Measured properties

Fe3P was studied experimentally, and its melting point equals 1166 °C.
As measured, CaHfO3 is found to have a melting point of 2471 °C.
HfO2 was studied experimentally, and its melting point equals 2789 °C.
As measured, Ca2SiO4 (congruent, approximate) is found to have a melting point of 2130 °C.
PbSe (Fm-3m, rocksalt) was studied experimentally, and its melting point equals 1062 °C.
In (tetragonal) was studied experimentally, and its melting point equals 156.3 °C.
NaBO2 was studied experimentally, and its melting point equals 967 °C.
As measured, PuSi is found to have a melting point of 1576 °C.
K2SeO4 was studied experimentally, and its melting point equals 1000 °C.
NaF (Fm-3m, rock-salt) was studied experimentally, and its melting point equals 997 °C.
As measured, FeBe5 is found to have a melting point of 1370 °C.
K (cubic) was studied experimentally, and its melting point equals 63.5 °C.
As measured, SiO2 (cristobalite) is found to have a melting point of 1705 °C.
KAlSi3O8 (incongruent) was studied experimentally, and its melting point equals 1170 °C.
As measured, Rb2MoO4 is found to have a melting point of 958 °C.
As measured, InP (F-43m, sphalerite, under 21 atm phosphorus vapour pressure) is found to have a melting point of 1058 °C.
Be (hexagonal) was studied experimentally, and its melting point equals 1280 °C.
K2TaF7 was studied experimentally, and its melting point equals 726 °C.
Mo (fibre or wire) was studied experimentally, and its melting point equals 2610 °C.
KBO2 (R-3c) was studied experimentally, and its melting point equals 947 °C.
As measured, Fe0.923Si0.077 (4 wt% Si) is found to have a melting point of 1450 °C.
As measured, Fe3O4 (magnetite) is found to have a melting point of 1565 °C.
As measured, Pt0.761Ru0.239 (solidus temperature) is found to have a melting point of 1843 °C.
As measured, S2F10 is found to have a melting point of -55 °C.
As measured, N2H6SO4 is found to have a melting point of 254 °C.
ZnO (zincite) was studied experimentally, and its melting point equals 1969 °C.
Si2OBr6 was studied experimentally, and its melting point equals 27.9 °C.
As measured, H2SeO3 is found to have a melting point of 66.5 °C.
Tl4SnTe3 (tetragonal) was studied experimentally, and its melting point equals 554 °C.
As measured, TiO2 is found to have a melting point of 1935 °C.
S15N2 was studied experimentally, and its melting point equals 137 °C.
As measured, LaCu4 (incongruent) is found to have a melting point of 785 °C.